Measured properties

LiNbO3 (at 700 nm, along c) | experimental | refractive index 2.2
Ca3Si3O8(OH)2 (at 589 nm, rosenhahnite, triclinic) | experimental | refractive index 1.6
TiO2 (at 589 nm, orthorhombic, middle principal value, 298 K) | experimental | refractive index 2.6
SiO2 (at 589 nm, high quartz, mean index) | experimental | refractive index 1.5
SiC (P63mc, at 498 nm, 4H) | experimental | refractive index 2.7
KCa4Si8O20F(H2O)8 (at 589 nm, apophyllite, mean of ordinary and extraordinary) | experimental | refractive index 1.5
Cr (at 589 nm) | experimental | refractive index 3.6
C (Fd-3m, polycrystal, at 10000 nm, diamond, CVD diamond) | experimental | refractive index 2.4
Pb4(SO4)(CO3)2(OH)2 (at 589 nm, leadhillite, single value) | experimental | refractive index 2
C (amorphous, film, at 632 nm, diamond-like carbon, laser-ablated from graphite, 248 nm, 1.4e8 W/cm2, 32% sp2) | experimental | refractive index 2.5
Ca2Fe(PO4)2(H2O)4 (P-1, at 589 nm, anapaite, greatest principal value) | experimental | refractive index 1.6
Mg3Ce2(NO3)12(H2O)24 (at 656.3 nm, hexagonal, in the basal plane) | experimental | refractive index 1.5
Ca11(SiO4)4O2S (at 589 nm, jasmundite) | experimental | refractive index 1.8
KBr (at 486.1 nm, cubic) | experimental | refractive index 1.6
GaAs (at band gap photon energy) | experimental | refractive index 3.6
SrWO4 (at 589 nm, tetragonal, in the basal plane) | experimental | refractive index 1.9
Ca2Nb2O7 (P21, middle principal value) | experimental | refractive index 2.2
Fe3(AsO4)2(H2O)8 (at 589 nm, symplesite, single value for triclinic crystal) | experimental | refractive index 1.7
CuGaS2 (I-42d, at 10000 nm, along c) | experimental | refractive index 2.4
SiO2 (amorphous, at 750 nm) | experimental | refractive index 1.5
SiO2 (at 508 nm, α, along c) | experimental | refractive index 1.6
CdSe (along c) | experimental | refractive index 2.5
NaClO3 (P213, at 589 nm, G0_3) | experimental | refractive index 1.5
La0.64Ce1.02Pr0.09Nd0.25(CO3)3(H2O)4 (P21212, at 589 nm, calkinsite, natural mineral, middle principal value) | experimental | refractive index 1.7